| formula | refractive index, experimental |
|---|---|
| S (at 589 nm, alpha, orthorhombic, middle principal value) | 2.038 |
| SiC (at 633 nm) | 2.63 |
| NaCl (Fm-3m, at 1555.2 nm, rock salt, relative to air, 293 K) | 1.5281 |
| Sr(NO2)2(H2O) (at 589 nm, hexagonal) | 1.588 |
| KCe(SO4)2(H2O) (P21/c, at 488 nm, greatest principal value, 298 K) | 1.61 |
| ZnTe (at 632.8 nm) | 2.9625 |
| NiSO4(H2O)6 (P41212, at 589 nm, retgersite, along c) | 1.487 |
| Fe2O3 (at 589 nm, hematite, greatest principal value) | 3.19 |
| K2Fe(SO4)2(H2O)6 (at 656 nm, least principal value) | 1.4751 |
| K3H(SO4)2 (at 589 nm, greatest principal value) | 1.526 |
| BAsO4 (at 589 nm, in the basal plane) | 1.681 |
| As2O3 (at 589 nm, claudetite, along c) | 1.92 |
| Na2Cu(SO4)2(H2O)2 (at 589 nm, kroehnkite, biaxial crystal) | 1.578 |
| KBr (at 10600 nm) | 1.53 |
| NaNi4(CO3)3(OH)3(H2O)3 (P63, at 589 nm, kambaldaite, in the basal plane) | 1.65 |
| Mg3(BO3)2 (at 589 nm, kotoite, artificial crystal, greatest principal value) | 1.6748 |
| C (Fd-3m, film, at 590 nm, diamond, CVD diamond film) | 2.4 |
| B (polycrystal, at 650 nm, about 1000 ppm impurities, mainly carbon) | 3.38 |
| Cd(OH)2 (at 589 nm, least principal value) | 1.7 |
| Li3TiCl6 (greatest principal value) | 1.765 |
| CdS (film, mean over transparent range 0.5-14 um) | 2.3 |
| Pb3O4 (at 589 nm, minium, along c) | 2.41 |
| Na(NH4)(PO3OH)(H2O)4 (P-1, at 589 nm, stercorite, least principal value) | 1.439 |
| MnCO3 (at 589 nm, in the basal plane) | 1.816 |